Reported measurements

Li (polycrystal, for Na, 325 to 449 K) by measurement -> activation energy of diffusion 52.8 kJ/mol
Hf (P63/mmc, α (hcp), for O) by measurement -> activation energy of diffusion 213 kJ/mol
UO2 (for O, 723 to 873 K) by measurement -> activation energy of diffusion 124 kJ/mol
Ni0.79Co0.21 (for Ni, 1439 to 1683 K) by measurement -> activation energy of diffusion 262.1 kJ/mol